Experimental results

## Ba2MgReO6 (Fm-3m, double perovskite)
Experimental results
Curie temperature: 18 K

## Y3Fe5O12 (garnet, ferrimagnetic)
Experimental results
Curie temperature: 559 K

## UNi0.7Fe0.3Al
Experimental results
Curie temperature: 15 K

## CuSiF6(H2O)6
Experimental results
Curie temperature: 0.07 K